The accepted value for the bandgap of AgGaGeS4 is about 2.8 eV.

How wide is the bandgap in RbGaGeS4? It's approximately 3.26 eV.